Measured properties

## Mg2Si
Experimental results
thermal conductivity: 7.91 W/(m K)

## S (297 K)
Experimental results
thermal conductivity: 0.28 W/(m K)

## Al2O3 (ceramic, hot-pressed, 773 K)
Experimental results
thermal conductivity: 8 W/(m K)

## CaO (nonporous, 1073 K)
Experimental results
thermal conductivity: 7.99 W/(m K)

## TiO2 (P42/mnm, ceramic, rutile, guideline value, technical ceramic, 293 K)
Experimental results
thermal conductivity: 10 W/(m K)

## AlN (ceramic, electronic packaging substrate material)
Experimental results
thermal conductivity: 170 W/(m K)

## Nb (293 K)
Experimental results
thermal conductivity: 52.3 W/(m K)

## Si (high-resistivity float-zone)
Experimental results
thermal conductivity: 159 W/(m K)